Experimental results

Si (p-type, typical value, with Al) | experimental | Schottky barrier for holes 0.4 eV
HfO2 (film, monoclinic, insulator valence band maximum below TiN Fermi level, with TiN) | experimental | Schottky barrier for holes 3.7 eV
Si (interface Fermi level above valence band maximum, with Al) | experimental | Schottky barrier for holes 0.4 eV
Si (interface Fermi level above valence-band maximum, with Al) | experimental | Schottky barrier for holes 0.4 eV